## CrUSe3
Lab-measured results
magnetic order: antiferromagnetic

## AgCrO2 (R-3m, delafossite, 120° spin order, triangular lattice)
Lab-measured results
magnetic order: antiferromagnetic